composition, source, melting point [°C]
HgBr2 (rhombic), measured, 241
PbS, measured, 1120
"YbBr2 (Pnnm, CaCl2 type)", measured, 673
Nb0.5Ta0.5C (approximate), measured, 3630
"Ni12P5 (incongruent (peritectic), approximate)", measured, 1150
Au, measured, 1060
MnTe2 (incongruent (peritectic)), measured, 735
HfC (fcc), measured, 3700
Pt0.7609Ru0.2391, measured, 1840
O3F2 (solid), measured, -190
"As (under its own vapour pressure, not 1 atm)", measured, 818
K (cubic), measured, 62
NaBr, measured, 740
AgIn5S8 (spinel), measured, 1080
Rb2S (cubic), measured, 425
NH4SCN, measured, 147
Cu2Te, measured, 1110
VSi2 (less pure starting materials (94.2% V)), measured, 1660
Ce (δ bcc), measured, 798
NiO (cubic), measured, 1960
Pb2SiO4 (monoclinic), measured, 743
"Au0.25Cu0.75 (solidus, on cooling)", measured, 920
Ba2TiO4, measured, 1860
NaCd2, measured, 384